Measured properties

composition	band gap (experimental) [eV]
InAs (low-temperature (0 K) value, listed with Varshni parameters)	0.41
SiC	3.3
ZnSiAs2 (I-42d, chalcopyrite, direct, 300 K)	1.7
Ag3.99Ba6Sn4.00S16 (cubic)	2.02
PbSe (conduction band minimum at L, 300 K)	0.29
GaSb (zincblende, 300 K)	0.75
SiC (6H, 298 K)	2.86
GaP (F-43m, zincblende, 300 K)	2.2
Cu2O (Pn-3m, cuprite)	2.06
CdGaInS4 (indirect, optical absorption edge, 20 K)	2.58
Cu3DyS3 (P-3, trigonal, conductivity)	1.6
Cs3Sb2I9 (film, layered)	2.05
GaAs0.86Sb0.14 (polycrystal, photoconductivity, 100 K)	1.25
PbS (Fm-3m, rocksalt, direct, at L point, 300 K)	0.41
GaN (P63mc, wurtzite, direct)	3.47
Li2In2GeS6	3.45